Laboratory data

- Be2C (813 K): Young's modulus (experimental) 313.81 GPa
- Al2O3 (whisker, tensile along whisker axis): Young's modulus (experimental) 427 GPa
- WC (hexagonal): Young's modulus (experimental) 690 GPa
- ZnTe: Young's modulus (experimental) 61.1 GPa